Reported measurements

Experiments find that CaAl2Si4O12(H2O)6 (at 589 nm, chabazite, uniaxial negative) has a birefringence of 0.003.
Experiment gives (NH4)2Ni(SO4)2(H2O)6 (at 589 nm, monoclinic Tutton's salt) a birefringence of 0.0132.
Experiments find that CaCO3 (at 589 nm, aragonite) has a birefringence of 0.155.
Experiment gives YVO4 (I41/amd, at 633 nm, 298 K) a birefringence of 0.2225.
Experiment gives LiAlSi2O6 (at 589 nm, spodumene) a birefringence of 0.016.
Experiment gives Ca2Mg5Si8O22(OH)2 (C2/m, at 589 nm, tremolite) a birefringence of 0.026.
Experiments find that Ca2Al2SiO7 (gehlenite) has a birefringence of 0.011.
Experiment gives Cu3(CO3)2(OH)2 (P21/c, at 589 nm, azurite) a birefringence of 0.11.